{"formula": "Te (trigonal, along c, 100 K)", "source": "experimental", "linear thermal expansion coefficient [10⁻⁶/K]": -4.8}
{"formula": "Si3N4 (reinforcement particles)", "source": "experimental", "linear thermal expansion coefficient [10⁻⁶/K]": 1.5}
{"formula": "Cr7C3", "source": "experimental", "linear thermal expansion coefficient [10⁻⁶/K]": 11.7}
{"formula": "Zr2Be17 (polycrystal, 300 to 922 K)", "source": "experimental", "linear thermal expansion coefficient [10⁻⁶/K]": 12.6}
{"formula": "Nd (15.05 K)", "source": "experimental", "linear thermal expansion coefficient [10⁻⁶/K]": 3.17}
{"formula": "Mn46.6Cu53.4 (polycrystal, 273 to 313 K)", "source": "experimental", "linear thermal expansion coefficient [10⁻⁶/K]": 23.6}
{"formula": "Cu (273 to 373 K)", "source": "experimental", "linear thermal expansion coefficient [10⁻⁶/K]": 17.1}
{"formula": "CdS (along c, 298 K)", "source": "experimental", "linear thermal expansion coefficient [10⁻⁶/K]": 2.1}
{"formula": "MnAl2O4 (spinel, 273 to 973 K)", "source": "experimental", "linear thermal expansion coefficient [10⁻⁶/K]": 8}
{"formula": "Al2O3 (ceramic, 99.5% Al2O3 ceramic, 772 to 1072 K)", "source": "experimental", "linear thermal expansion coefficient [10⁻⁶/K]": 8.82}
{"formula": "GaAs (100 K)", "source": "experimental", "linear thermal expansion coefficient [10⁻⁶/K]": 1.9}
{"formula": "BeO (ceramic, beryllia ceramic, 293 to 1073 K)", "source": "experimental", "linear thermal expansion coefficient [10⁻⁶/K]": 8.4}